Reported measurements

Researchers measured BiOCl (powder, tetragonal, direct, hydrothermal irregular plates exposing (010), UV-vis diffuse reflectance) and found that its optical gap is 3.4 eV.
Researchers measured BaTiO3 (tetragonal, indirect, square-root absorption extrapolation, includes phonon energy, optical transmission, in the basal plane, 298 K) and found that its optical gap is 3.0 eV.
When NiO (film, 20 nm thick, DC sputtered at 16.67% O2, unannealed, UV-Vis-NIR spectrophotometry, 298 K) is measured, the optical gap is 4.1 eV.
Researchers measured MnSe (provisional value, optical absorption) and found that its optical gap is 1.8 eV.
When ZrS3 (ZrSe3 type, diffuse reflectance spectroscopy) is measured, the optical gap is 1.9 eV.
Researchers measured ZnSe (film, sputtered, 351 nm thick, ellipsometry) and found that its optical gap is 2.6 eV.
Researchers measured Se (from absorption threshold wavelength, 300 K) and found that its optical gap is 1.8 eV.
Researchers measured CdS (film, chemical bath deposited on polycarbonate) and found that its optical gap is 2.3 eV.
When In2O3 (film) is measured, the optical gap is 3.7 eV.
When NaNbO3 (ceramic, indirect, Tauc extrapolation, diffuse reflectance, 298 K) is measured, the optical gap is 3.3 eV.
When Si0.692H0.28N0.028 (amorphous, film, hydrogenated, 28 at.% H, 2.8 at.% N, ellipsometry) is measured, the optical gap is 1.6 eV.
Researchers measured ZnO (film, sputtered, O2 flow 0 sccm, annealed 500 C, Tauc plot) and found that its optical gap is 3.3 eV.
Researchers measured CuCrO2 (film, delafossite, Mg-doped, spray coated) and found that its optical gap is 3.1 eV.
When In2O3 (film, annealed at 150 °C, polycrystalline with significant amorphous contribution, alpha^2-E plot) is measured, the optical gap is 3.5 eV.
Researchers measured Gd2.7Lu0.3Al5O12 (Ia-3d, garnet, UV/vis absorption) and found that its optical gap is 6.0 eV.
Researchers measured GeO2 (amorphous, approximate, photoconductivity) and found that its optical gap is 5.0 eV.
Researchers measured ZnO (direct, approximate, photocatalyst material, diffuse reflectance) and found that its optical gap is 3.2 eV.
Researchers measured Bi2Fe4O9 (film, indirect) and found that its optical gap is 2.0 eV.
Researchers measured Sb2Se3 (film, deposited at 450 C substrate temperature, transmission and reflection spectra) and found that its optical gap is 1.2 eV.
Researchers measured Si (amorphous, film, a-Si used in thin-film solar cells, probably hydrogenated) and found that its optical gap is 1.8 eV.
Researchers measured ZnO (film, absorption edge, electrodeposited, annealed in air at 400 °C, optical transmittance) and found that its optical gap is 3.4 eV.
Researchers measured Si (amorphous, film, hydrogenated (a-Si:H), typical value) and found that its optical gap is 1.7 eV.
When AlN (film, heavily Si-doped, band-to-band excitation peak, photoluminescence excitation, 298 K) is measured, the optical gap is 6.0 eV.
Researchers measured C (Fd-3m, diamond, 300 K) and found that its optical gap is 5.5 eV.
When Si (amorphous, film, hydrogenated a-Si:H, about 5 nm thick, spectroscopic ellipsometry) is measured, the optical gap is 1.8 eV.
Researchers measured ZnO (direct transition assumed, UV-Vis Tauc plot, 298 K) and found that its optical gap is 3.1 eV.
Researchers measured InSb (direct, intrinsic, optical absorption edge, 300 K) and found that its optical gap is 0.2 eV.
When WSe2 (monolayer, direct) is measured, the optical gap is 1.6 eV.
Researchers measured Zn0.965Cu0.025Ni0.01O (film, hexagonal, spin-coated, annealed at 450 C, Tauc plot) and found that its optical gap is 3.1 eV.
When SiC (P63mc, 6H, excitonic energy gap, optical absorption, 4 K) is measured, the optical gap is 3.0 eV.
Researchers measured Cu2O (powder, cubic particles, p-type, optical absorption) and found that its optical gap is 2.0 eV.
Researchers measured Re6S8Br2 (probably indirect transition, p-type, in 0.5 M H2SO4, photocurrent action spectrum) and found that its optical gap is 1.7 eV.